[experimental] UAs (6-coordinate): pressure derivative of the bulk modulus = 2.7
[experimental] MgO (800 K): pressure derivative of the bulk modulus = 3.743
[experimental] Pt (Rydberg-Vinet fit, updated ruby pressure scale, 300 K): pressure derivative of the bulk modulus = 5.5
[experimental] ZrC (isothermal, 298 K): pressure derivative of the bulk modulus = 8
[experimental] AgCl (cerargyrite): pressure derivative of the bulk modulus = 6
[experimental] ThS: pressure derivative of the bulk modulus = 5.4
[experimental] Ag (isothermal, 298 K): pressure derivative of the bulk modulus = 6.2
[experimental] Cd2SiO4 (Fddd, thenardite structure): pressure derivative of the bulk modulus = 6.17
[experimental] Fe2O3 (R-3c, polycrystal, hematite, adiabatic modulus, 298 K): pressure derivative of the bulk modulus = 4.53
[experimental] CaCO3 (R-3c, calcite, isothermal modulus, Hill average of single-crystal stiffnesses, 298 K): pressure derivative of the bulk modulus = 5.43
[experimental] Cu (adiabatic value raised about 5% to isothermal): pressure derivative of the bulk modulus = 5.7
[experimental] MgO (Fm-3m, rocksalt, adiabatic): pressure derivative of the bulk modulus = 3.85
[experimental] GeO2 (quartz): pressure derivative of the bulk modulus = 6.1
[experimental] Cs: pressure derivative of the bulk modulus = 3.5
[experimental] Te: pressure derivative of the bulk modulus = 5.3
[experimental] Ho2O3 (C-type cubic): pressure derivative of the bulk modulus = 4.8
[experimental] FeO (cubic wustite, isothermal, nonstoichiometric Fe_xO with x = 0.90-0.98, fitted with bulk modulus 149 GPa, 298 K): pressure derivative of the bulk modulus = 3.5
[experimental] AgCl: pressure derivative of the bulk modulus = 6.681
[experimental] MgAl2O4: pressure derivative of the bulk modulus = 4.98
[experimental] CaMgSi2O6 (diopside): pressure derivative of the bulk modulus = 4.5
[experimental] NaF (Birch equation fit, 300 K): pressure derivative of the bulk modulus = 4.9
[experimental] GaAs (isothermal, 298 K): pressure derivative of the bulk modulus = 4.67
[experimental] V: pressure derivative of the bulk modulus = 4.26
[experimental] Si (Fd-3m, diamond): pressure derivative of the bulk modulus = 4.24